Values from experiment

According to lab measurements, Ca0.88La0.12FeAs1.8Sb0.2 (112 type, monoclinic) has a superconducting temperature of 47 K.
According to lab measurements, Tl2Ba2Ca3Cu4O12 (2234, onset 121 K, end point 111 K) has a superconducting temperature of 115 K.
According to lab measurements, Re0.6W0.4 has a superconducting temperature of 6 K.
In the laboratory, YFe4P12 (Im-3, filled skutterudite) shows a superconducting temperature of 5.6 K.
According to lab measurements, Sr4V2O6Fe2As2 has a superconducting temperature of 37 K.
In the laboratory, Tl2Ba2CuO6 (Tl-2201, excess oxygen content near 0) shows a superconducting temperature of 85 K.
According to lab measurements, MgCNi3 (Pm-3m, cubic perovskite, approximate value) has a superconducting temperature of 8 K.
In the laboratory, Ir shows a superconducting temperature of 0.098 K.
According to lab measurements, CeCu2Si2 (ambient pressure; sensitive to Ce stoichiometry) has a superconducting temperature of 0.7 K.
In the laboratory, (Eu0.6667Ce0.3333)4(La0.3333Ba0.3333Sr0.3333)4Cu6O16 (ceramic, 4:4:6 phase, diamagnetic onset, annealed in 3 atm O2) shows a superconducting temperature of 28 K.
In the laboratory, BaPb0.75Bi0.25O3 (orthorhombic) shows a superconducting temperature of 10 K.
In the laboratory, Ru (bulk, at one atmosphere) shows a superconducting temperature of 0.5 K.
According to lab measurements, Lu1.2Mo6Se8 (R-3, Chevrel phase) has a superconducting temperature of 5.8 K.
In the laboratory, ErRh4B4 (upper transition of re-entrant superconductor) shows a superconducting temperature of 8.7 K.
According to lab measurements, GdO0.91F0.09FeAs (polycrystal, bulk, at maximum of dR/dT) has a superconducting temperature of 52 K.
According to lab measurements, Eu0.7Na0.3Fe2As2 has a superconducting temperature of 35 K.
In the laboratory, InSb (metallic, metallic phase, not the semiconductor) shows a superconducting temperature of 1.9 K.
According to lab measurements, HoNi2B2C (body-centered tetragonal, approximate) has a superconducting temperature of 8 K.
In the laboratory, Ti3Ir shows a superconducting temperature of 4.6 K.
In the laboratory, PrV2Al20 (RRR about 20, zero field) shows a superconducting temperature of 0.046 K.
In the laboratory, Tc (film, electrodeposited, 2 to 5 um thick, approximate) shows a superconducting temperature of 7.5 K.
According to lab measurements, Pt2Y has a superconducting temperature of 1.7 K.
According to lab measurements, Tl2Ba2Ca2Cu3O10 (optimum hole doping, oxygen content 10+x) has a superconducting temperature of 125 K.
According to lab measurements, CuS (half of normal resistance lost) has a superconducting temperature of 1.6 K.
In the laboratory, SrPdGe3 (I4mm, BaNiSn3 type) shows a superconducting temperature of 1.5 K.
In the laboratory, Na0.3CoO2(H2O)1.3 (sample aged 3 days, entropy-conserving construction) shows a superconducting temperature of 4.5 K.
In the laboratory, Nd1.85Ce0.15CuO4 (slightly oxygen deficient, O4-y) shows a superconducting temperature of 25 K.
According to lab measurements, YBa2Cu3O7 (zero resistance) has a superconducting temperature of 83 K.
In the laboratory, B4Ru4Sc (LuRu4B4 type) shows a superconducting temperature of 7.2 K.
According to lab measurements, MoC has a superconducting temperature of 14 K.
In the laboratory, La1.85Sr0.15CuO4 shows a superconducting temperature of 36 K.
According to lab measurements, YBa2Cu3O6.85 (orthorhombic, maximum, optimum oxygen content) has a superconducting temperature of 94 K.